Nd0.2Zr0.8Fe10Si2 (I4/mmm, ThMn12 type) | lab-measured | Curie temperature 285 °C
FePd (P4/mmm, ordered tetragonal, AuCu type) | lab-measured | Curie temperature 470 °C
Fe (ferrite) | lab-measured | Curie temperature 769 °C
NiAlFeO4 (spinel) | lab-measured | Curie temperature 198 °C
Ni0.36Zn0.64Fe2O4 (ceramic) | lab-measured | Curie temperature 125 °C
YCo5 (P6/mmm, CaCu5 type) | lab-measured | Curie temperature 704 °C
Fe2.4Ti0.6O4 (inverse spinel) | lab-measured | Curie temperature 150 °C
BaZnFe17O27 (W-type hexagonal ferrite) | lab-measured | Curie temperature 430 °C
NdFe11TiN (ThMn12 type) | lab-measured | Curie temperature 467 °C
Y1.75Eu0.10Tm0.30Ca0.85Fe4.15Ge0.85O12 (Ia-3d, film, garnet, nominal composition, LPE film) | lab-measured | Curie temperature 210 °C
Fe | lab-measured | Curie temperature 750 °C
Fe (0.05% impurities) | lab-measured | Curie temperature 770 °C
MnSb | lab-measured | Curie temperature 315 °C
Li0.53Zn0.2Ti0.2V0.03Fe2.04O4 (ceramic, spinel) | lab-measured | Curie temperature 472 °C
Fe10S11 (hexagonal pyrrhotite, ferrimagnetic only between gamma-transition and Curie point) | lab-measured | Curie temperature 230 °C
Mg0.6Zn0.25Mn0.45Fe1.7O4 (Fd-3m, ceramic, spinel) | lab-measured | Curie temperature 190 °C
Ni0.3Zn0.7Fe2O4 (ceramic) | lab-measured | Curie temperature 130 °C
CoPt (approximate) | lab-measured | Curie temperature 480 °C
La0.65Sr0.35MnO3 (powder, perovskite) | lab-measured | Curie temperature 100 °C
Cu0.3Fe2.7O4 (spinel) | lab-measured | Curie temperature 560 °C
CuFe2O4 (spinel) | lab-measured | Curie temperature 410 °C
Fe0.937Si0.063 (grain-oriented, 3.25 wt% Si) | lab-measured | Curie temperature 740 °C
Fe62.5Ga37.5 (Im-3m, A2, approximate) | lab-measured | Curie temperature 270 °C
Ni235Cu100 (fcc, 31.5 wt% Cu, approximate formula) | lab-measured | Curie temperature 20 °C